Values from experiment

formula	unit cell (lab-measured)
Ti3Al (P63/mmc, α2, D0_19)	a = 5.782 Å, c = 4.629 Å
Ca10(PO4)6Cl2 (monoclinic chlorapatite, P21/b setting, unique axis c, doubled b)	a = 9.643 Å, b = 19.279 Å, c = 6.766 Å
CsCdCl3 (P63/mmc)	a = 7.403 Å, c = 18.406 Å
Zn1.35Mn1.3Sn0.35O4 (I41/amd, hausmannite type, tetragonal, body-centred tetragonal cell)	a = 5.85 Å, c = 9.003 Å
(NH)4S4 (orthorhombic)	a = 6.727 Å, b = 8.01 Å, c = 12.2 Å
Ba0.5Eu0.5MgAl10O17 (hexagonal)	a = 5.628 Å, c = 22.542 Å
SnSe (β, Cmcm, high-temperature phase, between 800 and 1134 K)	a = 4.31 Å, b = 11.71 Å
CaTiO3 (perovskite, cubic perovskite cell)	a = 3.81 Å